Experimental results

[measured] BeTe: unit cell = a = 5.622 Å